## In (in the basal plane, 400 K)
Measured results
linear thermal expansion coefficient: 79.5 10⁻⁶/K

## Al2O3 (ceramic, density 3.60 g/cm3, not fully dense, 298 to 423 K)
Measured results
linear thermal expansion coefficient: 6.7 10⁻⁶/K

## Zn (hexagonal)
Measured results
linear thermal expansion coefficient: 29.8 10⁻⁶/K

## Zr2O(PO4)2 (Cmce, powder, β, mean of the three axes, 298 to 1273 K)
Measured results
linear thermal expansion coefficient: 1.5 10⁻⁶/K

## Nb (bcc)
Measured results
linear thermal expansion coefficient: 7.5 10⁻⁶/K

## NH4H2PO4 (tetragonal, along a)
Measured results
linear thermal expansion coefficient: 27.2 10⁻⁶/K

## SrCl2 (constant term of fitted polynomial, slightly extrapolated to 0 °C, 273 K)
Measured results
linear thermal expansion coefficient: 20.8 10⁻⁶/K

## CaB6 (cubic, 298 to 773 K)
Measured results
linear thermal expansion coefficient: 5.05 10⁻⁶/K

## CaFeSi2O6 (hedenbergite, along c, 297 to 1273 K)
Measured results
linear thermal expansion coefficient: 6 10⁻⁶/K

## NbC0.98 (polycrystal, 298 to 2273 K)
Measured results
linear thermal expansion coefficient: 6.35 10⁻⁶/K

## KAlSi3O8 (orthoclase, tensor component alpha22, along b, 298 K)
Measured results
linear thermal expansion coefficient: -2.29 10⁻⁶/K

## PbS (Fm-3m, galena, 300 K)
Measured results
linear thermal expansion coefficient: 19 10⁻⁶/K